{"formula": "Ir ((210) face, fcc, maximum, initial low coverage, for Xe)", "source": "measured", "heat of adsorption [kcal/mol]": 7.2}
{"formula": "Pd ((110) face, for O2)", "source": "measured", "heat of adsorption [kcal/mol]": 80}
{"formula": "C (graphite, graphitized carbon black, initial differential heat, approximate, for dichloroethane)", "source": "measured", "heat of adsorption [kcal/mol]": 7.3}
{"formula": "Pt (chemisorption, for I2, 1300 K)", "source": "measured", "heat of adsorption [kcal/mol]": 54}
{"formula": "Mo (film, evaporated film, initial heat, for O2, 298 K)", "source": "measured", "heat of adsorption [kcal/mol]": 172}
{"formula": "CoCl2 (zero surface coverage, for 2-chloropentane, 323 to 353 K)", "source": "measured", "heat of adsorption [kcal/mol]": 11.6}
{"formula": "C (graphite, graphitized carbon black, isosteric, zero-coverage limit, for (CH3)2O, 341 to 462 K)", "source": "measured", "heat of adsorption [kcal/mol]": 5.5}
{"formula": "Pd ((111) face, bond energy per adsorbed atom, for H)", "source": "measured", "heat of adsorption [kcal/mol]": 62}
{"formula": "Ir ((111) face, fcc, for O)", "source": "measured", "heat of adsorption [kcal/mol]": 93}
{"formula": "W (desorption energy, for Na)", "source": "measured", "heat of adsorption [kcal/mol]": 62.9}
{"formula": "ZnO (initial heat, reduced surface, for CO, 298 K)", "source": "measured", "heat of adsorption [kcal/mol]": 20}
{"formula": "W ((110) face, desorption energy of most strongly bound state (beta2), for CO)", "source": "measured", "heat of adsorption [kcal/mol]": 66}
{"formula": "W (polycrystal, desorption activation energy, first order, for Ag)", "source": "measured", "heat of adsorption [kcal/mol]": 67}
{"formula": "C (powder, graphite, graphitized thermal carbon black, for acetone, 373 K)", "source": "measured", "heat of adsorption [kcal/mol]": 8.3}
{"formula": "C (graphite, differential heat for first molecules, at active spots, for N2)", "source": "measured", "heat of adsorption [kcal/mol]": 4.4}
{"formula": "W (polycrystal, desorption activation energy per O atom, low coverage, for O)", "source": "measured", "heat of adsorption [kcal/mol]": 150}
{"formula": "Ir (polycrystal, for H2)", "source": "measured", "heat of adsorption [kcal/mol]": 24}
{"formula": "Ta (for Xe)", "source": "measured", "heat of adsorption [kcal/mol]": 5.3}
{"formula": "CoCl2 (zero surface coverage, for 2-chlorobutane, 323 to 353 K)", "source": "measured", "heat of adsorption [kcal/mol]": 9.4}
{"formula": "Pd ((311) face, initial, low coverage, for CO)", "source": "measured", "heat of adsorption [kcal/mol]": 35}
{"formula": "C (powder, graphite, graphitized thermal carbon black, for chlorobenzene, 373 K)", "source": "measured", "heat of adsorption [kcal/mol]": 10.8}
{"formula": "Pd (gas phase, for H2)", "source": "measured", "heat of adsorption [kcal/mol]": 26}
{"formula": "Cr2O3 (for O2, 90 K)", "source": "measured", "heat of adsorption [kcal/mol]": 25}
{"formula": "C (powder, graphite, graphitized carbon black (Sterling MT), low coverage, for toluene, 435 K)", "source": "measured", "heat of adsorption [kcal/mol]": 11.6}
{"formula": "C (powder, graphite, graphitized carbon black, zero coverage, for (C2H5)2O)", "source": "measured", "heat of adsorption [kcal/mol]": 8.9}
{"formula": "Pt ((111) face, for CH4)", "source": "measured", "heat of adsorption [kcal/mol]": 3.6}
{"formula": "Pt ((100) face, for CO, 298 K)", "source": "measured", "heat of adsorption [kcal/mol]": 32}
{"formula": "W (desorption energy, for Xe)", "source": "measured", "heat of adsorption [kcal/mol]": 10}
{"formula": "Cu2O (chemisorption, low coverage, surface pre-reduced in hydrogen, for O2, 298 K)", "source": "measured", "heat of adsorption [kcal/mol]": 55}
{"formula": "W ((100) face, bond energy relative to gaseous O atom, for O)", "source": "measured", "heat of adsorption [kcal/mol]": 125}
{"formula": "Ag ((111) face, binding energy of adsorbate to surface, for CO)", "source": "measured", "heat of adsorption [kcal/mol]": 6.5}
{"formula": "Rh (gas phase adsorption, for H2)", "source": "measured", "heat of adsorption [kcal/mol]": 28}